Reported measurements

- TiGeTe6 (monoclinic, 113 K): unit cell (lab-measured) a = 13.97 Å, b = 3.91 Å, c = 17.45 Å
- AsS (realgar): unit cell (lab-measured) a = 9.32 Å, b = 13.57 Å, c = 6.59 Å